composition	shear modulus (measured) [GPa]
Pd	48.3